Reported measurements

ZrBr4 (cubic) | experimental | formation enthalpy -759 kJ/mol
CrN (fcc) | experimental | formation enthalpy -124.7 kJ/mol
NH4N3 (orthorhombic, 298 K) | experimental | formation enthalpy 115 kJ/mol
Fe2O3 (hematite) | experimental | formation enthalpy -822 kJ/mol